Reported measurements

| formula | diffusion prefactor D0 [cm²/s], measured |
|---|---|
| Cr0.0993Ni0.9007 (polycrystal, for Ni, 1223 to 1523 K) | 0.039 |
| Hf (polycrystal, β, 97.9% purity, for Hf, 2068 to 2268 K) | 0.0012 |